Values from experiment

Researchers measured WS2 (monolayer, at 633 nm) and found that its refractive index is 4.8937.

When GaP (at 600 nm) is measured, the refractive index is 3.315.

Researchers measured Nd0.05Gd0.95Al3(BO3)4 (at 1064.1 nm, in the basal plane) and found that its refractive index is 1.7603.

Researchers measured SiO2 (amorphous, film, at 632.8 nm, dense PECVD film) and found that its refractive index is 1.457.

When Ba0.25Sr0.75Nb2O6 (at 532.1 nm, in the basal plane) is measured, the refractive index is 2.356.

When Na3VO4(H2O)10 (at 535 nm) is measured, the refractive index is 1.5366.

When Ca(UO2)6O4(OH)6(H2O)8 (Pna21, at 589 nm, becquerelite, least principal value) is measured, the refractive index is 1.73.

Researchers measured KAlSi3O8 (P-1, at 589 nm, microcline, least principal value) and found that its refractive index is 1.519.